Experimental results

| compound | transverse speed of sound [km/s], measured |
|---|---|
| ScAlO3 (perovskite, isotropic aggregate) | 5.72 |
| Y3Al5O12 (garnet, along [001]) | 5.03 |
| MgSiO3 (orthorhombic perovskite, Hill average from single-crystal moduli) | 6.69 |
| V (along [111], 293 K) | 2.9 |